{"formula": "LiNO3", "source": "experimental", "heat of fusion [kcal/mol]": 6.06}
{"formula": "P (red, V)", "source": "experimental", "heat of fusion [kcal/mol]": 4.5}